Values from experiment

According to lab measurements, DyRu3B2 (P6/mmm, hexagonal CeCo3B2 type) has a unit cell of a = 5.485 Å.
According to lab measurements, ZnTe (300 K) has a unit cell of a = 6.1 Å.
According to lab measurements, Pb2P2S6 (monoclinic) has a unit cell of c = 11.37 Å.
According to lab measurements, Ag10Hg13 (body-centred cubic) has a unit cell of a = 10 Å.
In the laboratory, Sr1.273CoO3 (2H-BaNiO3-related composite structure, c2 of Sr chain subcell in modulated composite) shows a unit cell of c = 3.982 Å.
In the laboratory, Na3Sc(SO4)3(H2O)5 (P63, hexagonal) shows a unit cell of a = 9.555 Å, c = 9.915 Å.
In the laboratory, MnNa3P3O10(H2O)12 (kanonerovite, P21/n setting) shows a unit cell of a = 14.71 Å, b = 9.33 Å, c = 15.13 Å.
In the laboratory, CdSO4 (orthorhombic) shows a unit cell of a = 4.717 Å, b = 6.559 Å, c = 4.701 Å.
According to lab measurements, Ba8Al8Si38 (Pm-3n, type I clathrate) has a unit cell of a = 10.489 Å.
In the laboratory, Bi2Sr2CaCu2O8 (ceramic, 2212, sintered in air, oxygen content not determined) shows a unit cell of a = 5.399 Å, b = 5.396 Å, c = 30.76 Å.
In the laboratory, SiO2 (low quartz) shows a unit cell of a = 4.91 Å, c = 5.394 Å.
According to lab measurements, Ru (P63/mmc, hcp) has a unit cell of a = 2.704 Å, c = 4.283 Å.
In the laboratory, YS2 shows a unit cell of c = 7.89 Å.
According to lab measurements, MnGa2O4 (Fd-3m, partly inverse spinel, inversion parameter 0.10) has a unit cell of a = 8.435 Å.
In the laboratory, Lu2O3 (B-type) shows a unit cell of a = 13.7 Å, b = 3.41 Å, c = 8.425 Å.
According to lab measurements, Na0.33V2O5 (β) has a unit cell of a = 10.04 Å, b = 3.61 Å, c = 15.34 Å.